Reported measurements

## Cr (699 K)
Experimental results
thermal conductivity: 76.2 W/(m K)

## Th (α, 300 K)
Experimental results
thermal conductivity: 54 W/(m K)

## C (graphite, in the basal plane)
Experimental results
thermal conductivity: 1800 W/(m K)

## Ag (83 K)
Experimental results
thermal conductivity: 427 W/(m K)

## Be (polycrystal, mirror-grade, indicative value, 298 K)
Experimental results
thermal conductivity: 216 W/(m K)

## MgTiO3 (ceramic, 1.7% porosity, 750 K)
Experimental results
thermal conductivity: 4 W/(m K)

## C60 (fcc, 280 K)
Experimental results
thermal conductivity: 0.4 W/(m K)

## Al2O3 (ceramic, 2% porosity, 300 K)
Experimental results
thermal conductivity: 36 W/(m K)